According to lab measurements, Er2Rh3Ge5 (Lu2Co3Si5 type) has a unit cell of a = 9.933 Å, b = 12.025 Å, c = 5.808 Å.

In the laboratory, BaAl1.2Fe10.8O19 (ceramic, M-type hexaferrite, sintered with 3 wt% Bi2O3) shows a unit cell of a = 5.868 Å, c = 23.099 Å.

According to lab measurements, Co2TiSi (Heusler) has a unit cell of a = 5.743 Å.

In the laboratory, EuRh2Ge2 (I4/mmm, CeAl2Ga2 type) shows a unit cell of a = 4.164 Å, c = 10.601 Å.